- MgSiO3: heat capacity (measured) 19.55 cal/(mol K)
- Ca3Al2Si3O12 (grossular, 298 K): heat capacity (measured) 79 cal/(mol K)
- W (293 K): heat capacity (measured) 6.18 cal/(mol K)
- ZnS (P63mc, wurtzite, 298 K): heat capacity (measured) 10.966 cal/(mol K)
- MoCl5 (298 K): heat capacity (measured) 37.2 cal/(mol K)
- Na (298 K): heat capacity (measured) 6.7 cal/(mol K)
- CaCO3 (Pnma, aragonite, 298 K): heat capacity (measured) 19.568 cal/(mol K)
- CdCl2 (298 K): heat capacity (measured) 17.9 cal/(mol K)
- Rb (bcc, 293 K): heat capacity (measured) 7.3 cal/(mol K)
- MnF2 (polycrystal, smoothed values, 298.15 K): heat capacity (measured) 15.96 cal/(mol K)
- YH3 (298 K): heat capacity (measured) 10.363 cal/(mol K)
- Sc2O3 (298 K): heat capacity (measured) 22.52 cal/(mol K)
- PbSiO3 (amorphous, 298 K): heat capacity (measured) 22.43 cal/(mol K)